Experimental results

As measured, Zn(NH3)6Br2 (Fm-3m, K2PtCl6 type) is found to have a unit cell of a = 10.46 Å.

Ba3Cr2WO9 (P63/mmc, hexagonal BaTiO3 type) was studied experimentally, and its unit cell equals a = 5.75 Å, c = 14.3 Å.

KAlSi2O6 (I41/a, leucite (low-temperature form)) was studied experimentally, and its unit cell equals a = 13.09 Å, c = 13.75 Å.

Ca2.93Al1.97(OH)9.44(SiO4)0.64 (Ia-3d, katoite) was studied experimentally, and its unit cell equals a = 12.38 Å.

MnO(OH) (groutite, Pbnm setting) was studied experimentally, and its unit cell equals a = 4.56 Å, b = 10.7 Å, c = 2.85 Å.

As measured, Pb5Sb4S11 (β, orthorhombic, axis setting b > a > c) is found to have a unit cell of a = 21.29 Å, b = 23.53 Å, c = 4.02 Å.

Ca2Al2V(SiO4)(Si2O7)O(OH) (mukhinite) was studied experimentally, and its unit cell equals a = 8.9 Å, b = 5.61 Å, c = 10.15 Å.

Mg2TiO4 (spinel, ambient conditions) was studied experimentally, and its unit cell equals a = 8.44 Å.

SnO2 (tetragonal) was studied experimentally, and its unit cell equals a = 4.74 Å, c = 3.19 Å.

As measured, VB (Bf, orthorhombic) is found to have a unit cell of c = 2.98 Å.

NdIn3S6 (orthorhombic) was studied experimentally, and its unit cell equals a = 3.97 Å, b = 11.77 Å, c = 21.25 Å.

As measured, Y2Ba4Cu7O15 (Y-247) is found to have a unit cell of a = 3.83 Å, b = 3.88 Å, c = 50.59 Å.

As measured, Mo3Ga (Pm-3n, β-W type) is found to have a unit cell of a = 4.94 Å.

Al (fcc) was studied experimentally, and its unit cell equals a = 4.05 Å.

As measured, Na3CaPSiO7 (clinophosinaite) is found to have a unit cell of a = 7.3 Å, b = 12.2 Å, c = 14.71 Å.

As measured, NpSn3 (Pm-3m, AuCu3 type) is found to have a unit cell of a = 4.63 Å.

As measured, EuWO1.17N1.83 (Pm-3m, cubic perovskite) is found to have a unit cell of a = 3.96 Å.

Ba(Cu0.5U0.5)O3 (tetragonal) was studied experimentally, and its unit cell equals a = 8.18 Å, c = 8.84 Å.

As measured, Mo6SrS8 (powder, triclinic low-temperature form, triclinic cell, angles 89.246, 89.304, 88.169 deg, 20 K) is found to have a unit cell of a = 6.48 Å, b = 6.57 Å, c = 6.61 Å.

As measured, PdTe2 (P-3m1, CdI2 type) is found to have a unit cell of a = 4.04 Å, c = 5.13 Å.

As measured, LiBiS2 (Fm-3m, disordered NaCl type) is found to have a unit cell of a = 5.6 Å.

As measured, CsO2 (I4/mmm, C11a) is found to have a unit cell of a = 4.46 Å, c = 7.33 Å.

As measured, Al2SiO5 (sillimanite) is found to have a unit cell of a = 7.48 Å, b = 7.67 Å, c = 5.77 Å.

PbO (P4/nmm, litharge (red, α, B10 type)) was studied experimentally, and its unit cell equals c = 5.01 Å.